## S (β)
Experimental results
melting point: 119 °C

## MnMoO4
Experimental results
melting point: 1130 °C

## B5H9
Experimental results
melting point: -47 °C

## Li (Im-3m, bcc)
Experimental results
melting point: 181 °C

## SrO (cubic)
Experimental results
melting point: 2530 °C

## Fe2O3 (R-3c, hematite, loses oxygen below this temperature in air)
Experimental results
melting point: 1560 °C

## H2SeO4
Experimental results
melting point: 58 °C

## Sr2Bi2O5 (body-centered tetragonal high-temperature polymorph, incongruent)
Experimental results
melting point: 985 °C

## Ca3Si2O7 (P21/c, rankinite)
Experimental results
melting point: 1460 °C

## RbI
Experimental results
melting point: 645 °C

## NiS (hexagonal)
Experimental results
melting point: 976 °C

## Na2Ga2GeS6 (orthorhombic, congruent)
Experimental results
melting point: 811 °C

## Li2ZrF6 (congruent)
Experimental results
melting point: 596 °C

## CaAl2Si2O8 (P-1, anorthite)
Experimental results
melting point: 1550 °C

## GaSb (F-43m, zincblende)
Experimental results
melting point: 712 °C

## LiLuF4 (I41/a, scheelite)
Experimental results
melting point: 852 °C

## Li2WO4 (R-3, trigonal)
Experimental results
melting point: 742 °C

## SnSe2
Experimental results
melting point: 657 °C

## XeOF4 (solid)
Experimental results
melting point: -46 °C

## Si2OCl6
Experimental results
melting point: -28 °C

## Sr (bcc)
Experimental results
melting point: 769 °C

## N2H5NO3 (β)
Experimental results
melting point: 62 °C

## TaC0.8
Experimental results
melting point: 4000 °C

## Ga
Experimental results
melting point: 30 °C